The band gap is 0 eV for RhV3 and 2.24 eV for V2O5.